Reported measurements

| formula | formation enthalpy [kcal/mol], lab-measured |
|---|---|
| Sb2O5 (291 K) | -230 |
| CuZn2 | -10.413 |
| TiB2 (298 K) | -70 |
| ZrF4(H2O) | -532.3 |
| Ce2O3 (298 K) | -435.4 |
| KO2 (α, tetragonal, 298 K) | -67.6 |
| LiBH4 (298 K) | -45.6 |
| KClO3 (298 K) | -94 |
| CaWO4 (298 K) | -381.5 |
| Cd (α, relative to gamma Cd, 298 K) | -0.14 |
| RbBrCl2 (298 K) | -116.2 |
| PbI2 (298 K) | -41.85 |
| TaOCl2 | -188 |
| Cd(OH)2 (293 K) | -133.41 |
| UO2Cl2(H2O)3 (298 K) | -520.7 |
| As2S5 (298 K) | -35 |